| compound | cohesive energy [kJ/mol], experimental |
|---|---|
| Pr (standard enthalpy of atomisation) | 355.6 |
| Os (enthalpy of atomisation at 298 K, 298 K) | 784.1 |
| U (enthalpy of atomisation) | 536 |
| C (enthalpy of atomization at room temperature, 298 K) | 717 |
| Pd (Fm-3m, fcc, standard enthalpy of atomisation) | 393.3 |
| Pr (atomisation enthalpy) | 355.6 |
| Y (hcp, atomisation enthalpy at 298 K, 298 K) | 426.8 |
| Cu2O (298 K) | 1094.4 |
| LiCl (atomisation enthalpy at 298 K, 298.15 K) | 689.66 |
| Ca (enthalpy of atomization) | 177 |
| Ge (standard enthalpy of atomisation) | 372 |
| Ar (solid, approximate, sum of latent heats of melting and vaporisation) | 7.7 |
| Na (heat of atomisation) | 108.1 |
| Dy (heat of sublimation at 25 C, 298 K) | 290.4 |
| Xe (Fm-3m, fcc, extrapolated to 0 K) | 16 |
| Pb (enthalpy of atomization at 298 K, 298 K) | 197 |